Values from experiment

[experimental] CuBi2(VO4)O2 (namibite): density = 6.76 g/cm³
[experimental] Al2Si4O10(OH)2 (pyrophyllite): density = 2.78 g/cm³
[experimental] ZnO (hexagonal): density = 5.66 g/cm³
[experimental] AlCl3 (298 K): density = 2.4 g/cm³